Measured properties

composition	activation energy of diffusion (lab-measured) [eV]
Si (for Sc, 1373 to 1523 K)	3.2
Si (for H, along [111])	0.48